Measured properties

formula	Pockels coefficient (measured) [pm/V]
NH4H2PO4 (tetragonal, point group -42m, r63, unclamped)	-8.5
ZnS (at 630 nm, hexagonal, 6mm, r33, clamped)	1.85